GaAs0.2Sb0.8 possesses a band gap of around 0.68 eV.

What is the band gap of Gd₄Sb₃? It has none, as it is a metal.

SrOs₄Sb₁₂ has no band gap: it is a metal.

What is the band gap of IrAsSb? It is approximately 0.4 eV.

K₂CsSb is a semiconductor. Its band gap is 1.0 eV.

Consider Pb₇Sb₈S₁₉, which has a band gap of around 1.4 eV.